{"formula": "Fe0.91O (Fm-3m, wustite, NaCl type)", "source": "experimental", "unit cell": "a = 4.29 Å"}
{"formula": "YNi2B2C (I4/mmm, 298 K)", "source": "experimental", "unit cell": "a = 3.53 Å"}
{"formula": "Cd0.5Zn0.5S (film, hexagonal, nanocrystalline, about 2 nm crystallites, single broad peak, along c)", "source": "experimental", "unit cell": "c = 6.44 Å"}
{"formula": "Be2FeY2(SiO4)2O2 (gadolinite)", "source": "experimental", "unit cell": "a = 4.71 Å, b = 7.52 Å, c = 9.89 Å"}